Reported measurements

Cu (fcc, from elastic data, elastic) | experimental | Debye temperature 365 K
Na (chosen to fit specific heat at 100-300 K, calorimetric, 100 to 300 K) | experimental | Debye temperature 160 K
TlGaTe2 (I4/mcm, TlSe type) | experimental | Debye temperature 155 K
Li (bcc, 298 K) | experimental | Debye temperature 448 K
RbBr (Fm-3m, NaCl structure, from Debye-Waller factors, diffraction, 298 K) | experimental | Debye temperature 135 K
PbTe (cubic) | experimental | Debye temperature 150 K
Pb0.94Mn0.06Te (elastic) | experimental | Debye temperature 160 K
Pt (from specific heat near T = half the Debye temperature, calorimetric) | experimental | Debye temperature 225 K